Measured properties

Researchers measured La2CuO4 (ceramic, corrected to zero porosity) and found that its Young's modulus is 161 GPa. When Si3N4 (ceramic, 298 K) is measured, the Young's modulus is 296 GPa. When Al2O3 (R-3c, ceramic, α, 99.9% pure, grain size 15-45 um) is measured, the Young's modulus is 393 GPa. Researchers measured Cr2Nb (Laves, approximate value, 298 K) and found that its Young's modulus is 220 GPa. When ZnS (Irtran-2) is measured, the Young's modulus is 97 GPa. Researchers measured Si (along [111], 298 K) and found that its Young's modulus is 187 GPa. Researchers measured Cr0.34Al0.66N (film, Poisson ratio taken as 0.25) and found that its Young's modulus is 283 GPa. When Al2O3 (R-3c, sapphire, from indentation) is measured, the Young's modulus is 400 GPa. Researchers measured Ni (in tension) and found that its Young's modulus is 207 GPa. Researchers measured ZnSe and found that its Young's modulus is 71 GPa. When CaF2 (polycrystal, conventional coarse-grained, 298 K) is measured, the Young's modulus is 111 GPa. Researchers measured Au and found that its Young's modulus is 80 GPa. When Si (film, polysilicon, 1.9 um thick) is measured, the Young's modulus is 174 GPa. Researchers measured Al2O3 (whisker, along whisker axis) and found that its Young's modulus is 410 GPa. When W (fibre, 13 um diameter) is measured, the Young's modulus is 413 GPa. Researchers measured NiAl and found that its Young's modulus is 170 GPa.